{"formula": "Ag5SbS4 (Cmc21, stephanite)", "source": "lab-measured", "density [g/cm³]": 6.3}
{"formula": "KAlSiO4 (kaliophilite, orthorhombic)", "source": "lab-measured", "density [g/cm³]": 2.6}
{"formula": "Sb2S3 (Pnma, stibnite, specific gravity)", "source": "lab-measured", "density [g/cm³]": 4.6}
{"formula": "Sm (α, rhombohedral, 298 K)", "source": "lab-measured", "density [g/cm³]": 7.5}